When As (3d, for As) is measured, the core-level binding energy is 41.5 eV.

Researchers measured C (graphite, 1s, for C) and found that its core-level binding energy is 284.7 eV.

Researchers measured LiFePO4 (Pnma, powder, olivine, 1s, carbon-coated, 1.2577% Al impurity, for Li) and found that its core-level binding energy is 55.2 eV.

When CoSiO3 (2p3/2, for Co) is measured, the core-level binding energy is 781.5 eV.

When NiO (2p3/2, for Ni) is measured, the core-level binding energy is 854.4 eV.

Researchers measured Au (4f7/2, Ni Fermi edge zero, for Au) and found that its core-level binding energy is 84 eV.

Researchers measured As (3s, relative to valence band top, for As) and found that its core-level binding energy is 204.7 eV.

When I (3d5/2, from valence band top, for I) is measured, the core-level binding energy is 619.3 eV.

Researchers measured Sb (4p3/2, for Sb) and found that its core-level binding energy is 95.6 eV.

Researchers measured NaBiO3 (1s, for Na) and found that its core-level binding energy is 1071.3 eV.

Researchers measured Ta (5p3/2, for Ta) and found that its core-level binding energy is 31.4 eV.

Researchers measured Er (4d3/2, for Er) and found that its core-level binding energy is 167.6 eV.

When Nd0.6Sr0.4CoO3 (2p3/2, Co3+ component, for Co) is measured, the core-level binding energy is 780 eV.

When Cu (2p3/2, bulk component, for Cu) is measured, the core-level binding energy is 932.7 eV.

Researchers measured TeO2 (3d5/2, for Te) and found that its core-level binding energy is 576.1 eV.

Researchers measured Rh (M5, for Rh) and found that its core-level binding energy is 307 eV.